- Al2O3 (ceramic, α, indicative value): density (measured) 3.9 g/cm³
- Ag8GeTe6 (directly measured density, 298 K): density (measured) 7.22 g/cm³
- MgSiO3 (Pbca, enstatite, calculated from X-ray cell): density (measured) 3.194 g/cm³
- NaInBP2O8(OH) (monoclinic, calculated from X-ray cell): density (measured) 3.513 g/cm³
- BaF2 (Fm-3m, fluorite, from X-ray cell): density (measured) 4.894 g/cm³
- Se (gray trigonal, listed as specific gravity): density (measured) 4.8 g/cm³
- NaAlSi3O8 (P-1, high albite): density (measured) 2.61 g/cm³
- UO3 (α, orthorhombic): density (measured) 8.4 g/cm³
- RbCoO2 (Pbca, powder, orthorhombic, directly measured, not X-ray density): density (measured) 4.46 g/cm³
- S (S12): density (measured) 2.036 g/cm³
- Au (cubic): density (measured) 19.31 g/cm³
- PtSnS (orthorhombic): density (measured) 10.06 g/cm³
- TlHoSe2 (monoclinic): density (measured) 7.4 g/cm³
- BaF2 (298 K): density (measured) 4.893 g/cm³
- KAlSi3O8 (sanidine, printed as specific gravity): density (measured) 2.6 g/cm³
- Mg2SiO4 (olivine, magnesium end-member, 298 K): density (measured) 3.22 g/cm³
- BaFe12O19 (P63/mmc, magnetoplumbite (M-type), 298 K): density (measured) 5.33 g/cm³
- ZnS (F-43m, zinc blende, natural mineral): density (measured) 4.09 g/cm³
- MoB (β, TaB type): density (measured) 8.2 g/cm³
- Ca3Fe2(OH)6.64(SiO4)1.34 (Ia-3d, hydroandradite, X-ray density): density (measured) 3.23 g/cm³
- CoAsS (cobaltite): density (measured) 6.5 g/cm³
- Cu (approximate, specific gravity relative to water at 39 F): density (measured) 8.9 g/cm³
- CeB6 (298 K): density (measured) 4.87 g/cm³
- CrBr2 (298 K): density (measured) 4.236 g/cm³
- V (extrapolated to 0 K, 0 K): density (measured) 6.051 g/cm³
- Pr2O3: density (measured) 6.88 g/cm³
- As2S3 (amorphous): density (measured) 3.17 g/cm³
- Pu (γ, face-centered orthorhombic (oF8), phase stable 207 to 315 C): density (measured) 17.14 g/cm³
- BaTiO3 (tetragonal): density (measured) 6.017 g/cm³
- MnF2 (P42/mnm, rutile, 293 K): density (measured) 3.924 g/cm³
- BaSiO3: density (measured) 4.44 g/cm³
- Ta (cubic, metal, not powder): density (measured) 16.6 g/cm³